Laboratory data

composition & method & Debye temperature [K] \\
\hline
Hg (solid, from specific heat at very low temperatures, calorimetric) & experiment & 72 \\
C (graphite, calorimetric) & experiment & 421 \\
O (cubic, low-temperature value) & experiment & 46 \\
Ar (fcc, from entropy at T, at the zero-pressure volume, calorimetric, 70 K) & experiment & 72.44 \\
Nb (from C/T versus T^2 slope near Tc, 5 kOe field, calorimetric) & experiment & 252 \\
Y (for T near half the Debye temperature, calorimetric) & experiment & 230 \\
Al (Debye fit near T/theta = 0.3, calorimetric) & experiment & 385 \\
Cl2 (solid, fit at T near theta/2, calorimetric) & experiment & 115 \\